Values from experiment

Experiments find that Fe (Fm-3m, γ (fcc), for Ni, 1373 K) has a diffusion coefficient of 8e-12 cm²/s.